Measured properties

formula & method & bond length [Å] \\
\hline
SrSe (for Sr-Se) & experiment & 3.1 \\
Fe83B17 (amorphous, first peak of magnetic radial distribution function, low temperature, for Fe-Fe) & experiment & 2.6 \\
Al4K12P8 (P-1, in dimeric anions, shorter bond, for Al-P) & experiment & 2.2 \\
MgAl2O4 (Fd-3m, spinel, octahedral site, for Al-O, 693 K) & experiment & 1.9 \\
LiPN2 (I-42d, chalcopyrite, for Li-N) & experiment & 2.1 \\
PaO (Fm-3m, NaCl type, for Pa-O) & experiment & 2.5 \\
Mg2Al2SiO5(OH)4 (amesite, mean of four bonds, tetrahedral Al site T11, for Al-O) & experiment & 1.7 \\
MgSiO3 (perovskite, for Mg-O) & experiment & 2 \\
NaBr (for Na-Br) & experiment & 3 \\
Co2Si2O6 (Pbca, orthopyroxene, mean of 6, M1 site, for Co-O) & experiment & 2.1 \\
CsSr(N3)3 (C2/c, within azide ion, for N-N) & experiment & 1.2 \\
InOBr (Pmmn, FeOCl type, for In-O) & experiment & 2.1 \\
Ni1.03Mg0.97SiO4 (Pnma, olivine, mean Si-O distance, for Si-O, 297 K) & experiment & 1.6 \\
TiCl3 (P63/mcm, β, for Ti-Cl) & experiment & 2.5 \\
Zn(NCS)2 (P-1, β, for Zn-N) & experiment & 2 \\
RbBr (for Rb-Br) & experiment & 3.5 \\